[experimental] CaCe2(CO3)3F2 (parisite-(Ce), monoclinic): monoclinic angle β = 98.242 °
[experimental] Ba(N3)2(H2O): monoclinic angle β = 104.7 °
[experimental] BaKP3O9(H2O)1: monoclinic angle β = 95.24 °
[experimental] KPO3: monoclinic angle β = 78.5 °
[experimental] CaCu(UO2)(PO4)2(H2O)4 (ulrichite): monoclinic angle β = 91.03 °
[experimental] FeSO4(H2O) (szomolnokite, natural, minor Zn and Mg): monoclinic angle β = 116.66 °
[experimental] FeAsS (arsenopyrite, natural crystal, slightly As-rich): monoclinic angle β = 111.88 °
[experimental] K2ThO3 (monoclinic, Li2TiO3 type): monoclinic angle β = 99.4 °
[experimental] ZnWO4 (sanmartinite, wolframite type): monoclinic angle β = 89.36 °
[experimental] Zn2MnSiO4(OH)2 (hodgkinsonite): monoclinic angle β = 95.25 °
[experimental] Ca5(AsO3OH)2(AsO4)2(H2O)9 (guerinite): monoclinic angle β = 90.6 °
[experimental] KIO3 (II (monoclinic), 434 K): monoclinic angle β = 144.63 °
[experimental] Rb4Ge2S6 (monoclinic): monoclinic angle β = 135.06 °
[experimental] NaInBP2O8(OH) (monoclinic): monoclinic angle β = 94.07 °
[experimental] Na0.1K8.57Ba0.04(H2O)19.56Si26.83Al9.31O72 (heulandite (HEU)): monoclinic angle β = 115.93 °
[experimental] GdNbO4 (M (monoclinic)): monoclinic angle β = 94.37 °